Laboratory data

| compound | unit cell, measured |
|---|---|
| FeTe0.8S0.2 (polycrystal, tetragonal, exposed to air 200 days) | a = 3.81 Å, c = 6.231 Å |
| Rb2KPdF6 (Fm-3m, cubic, 493 K) | a = 8.85 Å |